Laboratory data

Q: What density has been measured for SiO2 (amorphous, hydrolyzed SiCl4 silica (type III))?
A: 2.2 g/cm³.

Task: give the experimental result for Dy2O3.
Answer: density 8.16 g/cm³

Task: give the experimental result for Ca4(PO4)2O (P21, monoclinic).
Answer: density 3.06 g/cm³

Task: give the experimental result for UB2 (P6/mmm, AlB2 type, theoretical (X-ray) density).
Answer: density 12.71 g/cm³

Q: What density has been measured for Ca5(PO4)3F (apatite)?
A: 3.2 g/cm³.

Q: What density has been measured for Zn (cph)?
A: 7.1 g/cm³.

Q: What density has been measured for LiAlSi2O6(H2O) (bikitaite, X-ray density from cell)?
A: 2.29 g/cm³.

Task: give the experimental result for SiH0.13 (amorphous, film, hydrogenated amorphous silicon, contains microvoids).
Answer: density 2.17 g/cm³